- GaAs (n-type, oxygen-doped, donor density 9e12 to 6e13 cm-3): electron mobility (measured) 6000 cm²/(V s)
- C (film, diamond, Hall): electron mobility (measured) 1000 cm²/(V s)
- CdS (300 K): electron mobility (measured) 250 cm²/(V s)
- Si (2e+16 carriers per cm³, majority carriers, n-type Czochralski, dopant-compensated): electron mobility (measured) 747 cm²/(V s)
- InP (F-43m, zincblende, 300 K): electron mobility (measured) 6060 cm²/(V s)
- CdS (wurtzite, zincblende, high purity, 300 K): electron mobility (measured) 250 cm²/(V s)
- InN (P63mc, film, 1.1e+19 carriers per cm³, wurtzite, n-type, 550 nm c-plane film, includes surface accumulation layer, Hall): electron mobility (measured) 780 cm²/(V s)
- Ge (film, 3e+19 carriers per cm³, n-type, P-doped, epitaxial, optical Drude mobility): electron mobility (measured) 374 cm²/(V s)
- SiC (9e+15 carriers per cm³, 6H, undoped n-type, maximum value, Hall): electron mobility (measured) 112 cm²/(V s)
- CdSe (293 K): electron mobility (measured) 450 cm²/(V s)
- Ge (pure, lattice-scattering limited, 300 K): electron mobility (measured) 3900 cm²/(V s)
- Ge (intrinsic lattice mobility, 298 K): electron mobility (measured) 3900 cm²/(V s)